By experiment, one obtains for ZrZn2 (0 K) a saturation moment per atom of 0.05 μB. By experiment, one obtains for Fe2NiGa (Fm-3m, L2_1) a saturation moment per atom of 0.802 μB. Measurements on TmFe10Cr2 (I4/mmm, ThMn12 type, 293 K) yield a saturation moment per atom of 0.846 μB. Measurements on Fe0.65Ni0.35 (spin moment, average per atom, disordered Invar alloy, 0 K) yield a saturation moment per atom of 1.7 μB.